[measured] Co0.5Zn0.5Fe2O4 (Fd-3m, spinel, ferrimagnetic Néel temperature): Curie temperature = 400 K
[measured] Mn0.2Zn0.8Fe2O4 (approximate): Curie temperature = 228 K
[measured] URhGe: Curie temperature = 9.5 K
[measured] ZnSiAs2 (I-42d, chalcopyrite, doped with 2 wt% Mn, magnetically inhomogeneous, in 50 kOe): Curie temperature = 337 K
[measured] GdMn12 (I4/mmm, ThMn12 type, ordering of lanthanide moments only; Mn orders antiferromagnetically at higher temperature): Curie temperature = 5 K
[measured] NdFe4P12 (Im-3, filled skutterudite, approximate): Curie temperature = 2 K
[measured] Ca2FeReO6 (double perovskite): Curie temperature = 539 K
[measured] Ga0.948Mn0.052As (film, annealed at 160 C for 2 h, 30 nm thick): Curie temperature = 83 K
[measured] La0.68Y0.07Ba0.25MnO3 (polycrystal, hot pressed, 76% dense): Curie temperature = 340 K
[measured] (Rh0.1Pd0.9)0.99Fe0.01 (Fm-3m, fcc): Curie temperature = 27 K
[measured] Fe0.657Mn0.094Al0.249 (Fm-3m, DO3, ordered alloy): Curie temperature = 440 K
[measured] FeGe (P213, ε (cubic), onset of helimagnetic order): Curie temperature = 278.2 K
[measured] Eu2Si5N8: Curie temperature = 13 K
[measured] Ni2Mn1.28Co0.12In0.6 (polycrystal, austenite, austenite phase, transforms to martensite on cooling): Curie temperature = 333 K
[measured] La0.7Sr0.3Mn0.6Cr0.4O3: Curie temperature = 242 K
[measured] Gd2Fe14B: Curie temperature = 660 K